Values from experiment

When Al2PO4(OH)3 (augelite) is measured, the unit cell is c = 5.075 Å. Researchers measured RuP4 (h (triclinic), 298 K) and found that its unit cell is a = 7.519 Å, b = 7.145 Å, c = 4.713 Å. Researchers measured NaNO2 (423 K) and found that its unit cell is a = 3.642 Å, b = 5.653 Å, c = 5.375 Å. When Bi2Sr2Nb2TiO12 (I4/mmm, Aurivillius, tetragonal) is measured, the unit cell is a = 3.893 Å, c = 33.188 Å. When Co (hexagonal) is measured, the unit cell is a = 2.5 Å, c = 4.1 Å. Researchers measured SiO2 (tetragonal) and found that its unit cell is a = 4.973 Å, c = 6.95 Å. When Ba4Ti1.81Pt1.19O10 (orthorhombic) is measured, the unit cell is a = 5.783 Å, b = 13.368 Å, c = 13.129 Å. Researchers measured SnBi2Te4 (trigonal) and found that its unit cell is c = 41.6 Å.